Laboratory data

[measured] Rb5Hg19 (defect BaAl4 type, tetragonal): unit cell = a = 11.56 Å, c = 10.51 Å